Experiments find that CaS (oldhamite) has a density of 2.59 g/cm³. Experiment gives Rb2Ce(SO4)3(H2O)2 (298 K) a density of 3.065 g/cm³. Experiments find that ZnS (sphalerite, specific gravity) has a density of 4 g/cm³. Experiments find that Sr6BP5O20 (tetragonal) has a density of 3.683 g/cm³. Experiments find that BaMg0.5Re0.5O3 (perovskite, from unit-cell volume) has a density of 7.31 g/cm³. Experiments find that CaSO4(H2O)2 (gypsum, directly observed density) has a density of 2.32 g/cm³. Experiment gives CaNb2O6 a density of 4.72 g/cm³. Experiment gives MgGeN2 (Pna21, powder, X-ray density) a density of 4.41 g/cm³. Experiment gives H6K3Al5(PO4)8(H2O)18 (taranakite) a density of 2.09 g/cm³. Experiment gives SnO2 (P42/mnm, cassiterite (rutile type), measured specific gravity) a density of 6.99 g/cm³. Experiment gives Zn6S5Cl2 (orthorhombic, calculated from X-ray cell) a density of 2.657 g/cm³. Experiments find that NaGe (P21/c, monoclinic) has a density of 3.14 g/cm³. Experiment gives Fe (Fm-3m, γ (fcc), 1203 K) a density of 7.6 g/cm³. Experiments find that Mg0.841Fe0.159SiO3 (orthopyroxene (bronzite), natural mineral) has a density of 3.335 g/cm³. Experiment gives MnPO4 (purpurite) a density of 3.4 g/cm³. Experiment gives Cd (140 K) a density of 8.7697 g/cm³. Experiment gives MgGa2O4 (Fd-3m, spinel) a density of 5.298 g/cm³. Experiment gives Na2MgB12O20(H2O)8 (aristarainite) a density of 2.03 g/cm³. Experiment gives CaAl4Si2O10(OH)2 (margarite, specific gravity) a density of 3 g/cm³. Experiment gives VOBr (Pmmn) a density of 4.53 g/cm³. Experiment gives Co (polycrystal, powder-rolled high-purity strip) a density of 8.85 g/cm³. Experiments find that PbWO4 (stolzite) has a density of 8.23 g/cm³. Experiments find that MgI2 (P-3m1, CdI2 type) has a density of 4.43 g/cm³. Experiment gives (NH4)2S2O8 (298 K) a density of 1.982 g/cm³. Experiments find that AlN (ceramic, 98% purity) has a density of 3.3 g/cm³. Experiments find that K3MnO4 has a density of 2.78 g/cm³. Experiment gives Mo (bcc, 298 K) a density of 10.2 g/cm³. Experiment gives PbS2O6(H2O)4 (hexagonal, calculated from X-ray cell) a density of 3.22 g/cm³. Experiment gives Ca3N2 (β) a density of 2.64 g/cm³. Experiment gives NaNO2 (298 K) a density of 2.2 g/cm³. Experiments find that Nd6Ge2.5S14 (hexagonal, Dy6Ge2.5S14 type) has a density of 4.89 g/cm³. Experiments find that Mg1.7Fe0.3SiO4 (Pnma, olivine) has a density of 3.386 g/cm³.